Experiments find that CuCl has an electron mass of 0.43 m_e.
Experiments find that SiC (X-point minimum, n-type, photon energy 3.15 meV, longitudinal) has an electron mass of 0.667 m_e.
Experiment gives Cu2O (Pn-3m, cuprite, polaron mass, uncorrected) an electron mass of 0.99 m_e.
Experiment gives InGaZnO4 (amorphous, film) an electron mass of 0.3 m_e.